Laboratory data

GaAs (copper-related level, thermal activation energy, for Cu) by measurement -> defect level above the valence band 0.45 eV
Si (donor, p-type, electron irradiated, annealed at 200 C, tentative assignment, for divacancy-oxygen complex) by measurement -> defect level above the valence band 0.24 eV
Ge (acceptor, for Cd, 78 to 300 K) by measurement -> defect level above the valence band 0.16 eV
GaAs (F-43m, acceptor, for Si) by measurement -> defect level above the valence band 0.035 eV
Si (donor, ++/+, interstitial, for Mn) by measurement -> defect level above the valence band 0.26 eV
GaAs (acceptor, Ga site, approximate, for Cu) by measurement -> defect level above the valence band 0.15 eV
GaAs (acceptor, second of five levels, for Cu) by measurement -> defect level above the valence band 0.14 eV
CdTe (acceptor, for Cd vacancy) by measurement -> defect level above the valence band 0.47 eV
Ge (acceptor, first ionization level (E1), for Zn) by measurement -> defect level above the valence band 0.03 eV
CdSnP2 (acceptor, copper-related complex centre, from emission band maximum, for Cu, 80 K) by measurement -> defect level above the valence band 0.16 eV
GaAs (acceptor, 0/-, Ga site, for Cu) by measurement -> defect level above the valence band 0.15 eV
Si (hole trap, thermal emission activation energy, B-doped, laser-annealed, for Fe-B pair) by measurement -> defect level above the valence band 0.1 eV
GaAs (acceptor, hole trap activation energy, Fe-doped LPE material, for Fe) by measurement -> defect level above the valence band 0.52 eV
ZnGeP2 (acceptor, Ge site, for In) by measurement -> defect level above the valence band 0.4 eV
GaP (Cr-related hole trap, for Cr) by measurement -> defect level above the valence band 0.5 eV
InP (double donor, +/++ transition, Zn-doped, for P antisite (P on In site)) by measurement -> defect level above the valence band 1.1 eV